Measured properties

- Y2Fe17 (crystalline compound, not amorphous): magnetic order (measured) ferromagnetic
- NpC0.93 (Fm-3m, powder, NaCl type): magnetic order (measured) ferromagnetic
- ErFeO3 (orthorhombic, canted): magnetic order (measured) antiferromagnetic
- NiFe2O4 (inverse spinel): magnetic order (measured) ferrimagnetic
- Cu2MnIn (Heusler): magnetic order (measured) ferromagnetic
- FeRh (metamagnetic transition to ferromagnetic near 350 K): magnetic order (measured) antiferromagnetic
- Tm2Fe3Si5: magnetic order (measured) antiferromagnetic
- Mn3NiN (triangular spin arrangement in (111) plane): magnetic order (measured) antiferromagnetic